As measured, Y3Fe4.60Si0.40O12 (Ia-3d, garnet) is found to have a unit cell of a = 12.35 Å.

As measured, PH3 (138 K) is found to have a unit cell of a = 6.31 Å.

As measured, AlBr3(H2S) (P-3m1, powder) is found to have a unit cell of a = 7.89 Å, c = 6.61 Å.

As measured, CsReO4 (orthorhombic) is found to have a unit cell of b = 5.98 Å, c = 14.269 Å.

As measured, Cu2Yb2O5 (powder, orthorhombic indexing, axis b') is found to have a unit cell of b = 10.702 Å.

As measured, Cu7GeS5I (F-43m) is found to have a unit cell of a = 10.005 Å.

Al2Si4O10(OH)2 (pyrophyllite, 2M1) was studied experimentally, and its unit cell equals a = 5.14 Å, b = 8.9 Å, c = 18.55 Å.

As measured, U2N2Bi (I4/mmm, (Na,Bi)2O2Cl type) is found to have a unit cell of a = 3.929 Å, c = 12.548 Å.